Measured properties

composition & method & linear thermal expansion coefficient [10⁻⁶/K] \\
\hline
Al2O3 (along a) & experiment & 7.3 \\
Co (100 K) & experiment & 6.8 \\
Al2O3 (R-3c, α (corundum), 293 K) & experiment & 4.6 \\
SiO2 (P42/mnm, stishovite, measured up to 400 C, along a) & experiment & 7.5 \\
ZnS (F-43m, zincblende, 298 K) & experiment & 6.5 \\
AlN (mean coefficient, 298 to 1273 K) & experiment & 5.6 \\
MgAl2O4 (ceramic, 98.5% dense, 298 to 1873 K) & experiment & 10 \\
YBa2Cu3O7 (oxygen content 7-δ, along a, 298 to 873 K) & experiment & 11 \\
Eu2O3 & experiment & 10 \\
CsNaCaTh(Si8O20) (tetragonal, along a, 873 K) & experiment & 2.1 \\
LiF & experiment & 32 \\
Sb (500 K) & experiment & 12 \\
NiAl2O4 (298 to 773 K) & experiment & 7.8 \\
Dy (averaged over directions, 500 K) & experiment & 10 \\
W (polycrystal, commercial wire) & experiment & 4.5 \\
Ca0.7Sr0.3F2 (Fm-3m, powder, fluorite, 573 K) & experiment & 20 \\